Experimental results

Experiment gives Ta (at standard temperature) a linear thermal expansion coefficient of 6.46 10⁻⁶/K.